compound & method & thermal conductivity [W/(m K)] \\
\hline
V (solid at the melting point, 2183 K) & experiment & 51 \\